formula & method & Néel temperature [K] \\
\hline
CsMn0.925Co0.075Cl3(H2O)2 & experiment & 4.66 \\
NaCoF3 (approximate) & experiment & 74 \\